In the laboratory, Ag (film, hot electrons about 1 eV above Fermi level, attenuation length, 298 K) shows an electron mean free path of 44 nm.

According to lab measurements, CoSi2 (film, electrons at Fermi level, 300 K) has an electron mean free path of 8.5 nm.

According to lab measurements, Ni81Fe19 (majority-spin (spin-up) electrons, permalloy) has an electron mean free path of 4.6 nm.

According to lab measurements, Au (film, polycrystalline film, 293 K) has an electron mean free path of 40 nm.

In the laboratory, Co (spin-down (minority) electrons) shows an electron mean free path of 0.6 nm.

In the laboratory, Ni0.8Fe0.2 (film, majority spin, spin-valve back layer, exponential decay length, 298 K) shows an electron mean free path of 4.6 nm.